Values from experiment

When ZnO (P63mc, polycrystal, zincite, isothermal, 99% dense, 298 K) is measured, the bulk modulus is 138.9 GPa.